Experimental results

BaF2 (Fm-3m, C1, 300 K) | experimental | elastic constant C44 25.7 GPa
MgCO3 (magnesite, 298 K) | experimental | elastic constant C44 54.8 GPa